[measured] LiB3O5 (orthorhombic): unit cell = a = 8.45 Å, b = 7.38 Å, c = 5.14 Å
[measured] NdCaGa3O7 (P-421m, powder, gehlenite type): unit cell = a = 7.9 Å, c = 5.23 Å
[measured] EuI2 (EuI2 type, monoclinic): unit cell = a = 7.62 Å, b = 8.23 Å, c = 7.88 Å
[measured] Pr2Ni7 (P63/mmc, powder, Ce2Ni7 type): unit cell = a = 5.01 Å, c = 24.44 Å
[measured] Ta (293 K): unit cell = a = 3.3 Å
[measured] La (Fm-3m, β, fcc, phase stable 310-861 C): unit cell = a = 5.3 Å
[measured] Mn5(SO4)(OH)8 (triclinic): unit cell = a = 7.55 Å, b = 8.56 Å, c = 8.61 Å
[measured] Nb2O5 (T, orthorhombic): unit cell = c = 3.93 Å